Values from experiment

Experiments find that Al6Si2O13 (mullite) has a Young's modulus of 250 GPa. Experiment gives Ta a Young's modulus of 192 GPa. Experiments find that Cu (polycrystal, cold-drawn wire) has a Young's modulus of 124.11 GPa. Experiment gives Ni2CoFeV0.5Mo0.2 (polycrystal, 873 K) a Young's modulus of 120.6 GPa. Experiment gives C (graphite, in the basal plane) a Young's modulus of 1130 GPa. Experiment gives Ni (commercially pure, as cast, 298 K) a Young's modulus of 207 GPa. Experiments find that SiO2 (amorphous, drawn fibre, 30 um diameter, +/-20%) has a Young's modulus of 71 GPa. Experiment gives Nb (298 K) a Young's modulus of 103.07 GPa.